According to lab measurements, As2O3 (from heat capacity near T = half theta, calorimetric) has a Debye temperature of 140 K. In the laboratory, KBr (calorimetric) shows a Debye temperature of 185 K. In the laboratory, NbC (per gram-atom basis, average or preferred value, elastic) shows a Debye temperature of 742 K. According to lab measurements, Al (calorimetric, 19 to 773 K) has a Debye temperature of 398 K.